Measured properties

Researchers measured Be2SiO4 (R-3, phenacite, isotropic average, 298 K) and found that its shear modulus is 98.9 GPa.
When Ti (polycrystal) is measured, the shear modulus is 39 GPa.
Researchers measured Na (isotropic-solid value) and found that its shear modulus is 3.8 GPa.
When BeO (ceramic) is measured, the shear modulus is 157 GPa.
When (Mg0.85Fe0.11)2SiH0.16O4 (Fd-3m, ringwoodite, isotropic aggregate from single-crystal constants, hydrous, 298 K) is measured, the shear modulus is 103.2 GPa.
Researchers measured Au (minimum over crystal directions, 298 K) and found that its shear modulus is 18.8 GPa.
When C (Fd-3m, polycrystal, diamond, CVD diamond) is measured, the shear modulus is 507 GPa.
When Mg2SiO4 (beta-phase) is measured, the shear modulus is 114 GPa.